{"formula": "V (Im-3m, bcc, 298 K)", "source": "measured", "standard entropy [J/(mol K)]": 28}
{"formula": "ThMg2 (298 K)", "source": "measured", "standard entropy [J/(mol K)]": 92}
{"formula": "NaClO4 (Cmcm, orthorhombic, 298 K)", "source": "measured", "standard entropy [J/(mol K)]": 142}
{"formula": "Mg(NO3)2 (298 K)", "source": "measured", "standard entropy [J/(mol K)]": 164}
{"formula": "MoCl2 (amorphous, 298 K)", "source": "measured", "standard entropy [J/(mol K)]": 113}
{"formula": "Fe2TiO4 (ulvospinel, 298 K)", "source": "measured", "standard entropy [J/(mol K)]": 185}
{"formula": "V2O3 (298 K)", "source": "measured", "standard entropy [J/(mol K)]": 98}
{"formula": "USi (orthorhombic)", "source": "measured", "standard entropy [J/(mol K)]": 67}
{"formula": "Fe3O4 (Fd-3m, magnetite, 298 K)", "source": "measured", "standard entropy [J/(mol K)]": 146}
{"formula": "Ni (Fm-3m, fcc, 298 K)", "source": "measured", "standard entropy [J/(mol K)]": 30}
{"formula": "CaMgSiO4 (monticellite, 298.15 K)", "source": "measured", "standard entropy [J/(mol K)]": 108}
{"formula": "TeI (α, 298.15 K)", "source": "measured", "standard entropy [J/(mol K)]": 102}
{"formula": "SnO2 (298 K)", "source": "measured", "standard entropy [J/(mol K)]": 49}
{"formula": "Na1.08K0.80Al1.88Si6.12O16(H2O)6 (phillipsite, 298 K)", "source": "measured", "standard entropy [J/(mol K)]": 772}
{"formula": "SiO2 (coesite, 298 K)", "source": "measured", "standard entropy [J/(mol K)]": 40}
{"formula": "K (298 K)", "source": "measured", "standard entropy [J/(mol K)]": 65}